By experiment, one obtains for ZnO (film, excitonically enhanced absorption edge, 200 nm film on a-plane sapphire, optical absorption, 298 K) an optical gap of 3.31 eV.